Experimental results

formula	density (experimental) [g/cm³]
ThO2 (Fm-3m, fluorite, theoretical density)	9.9994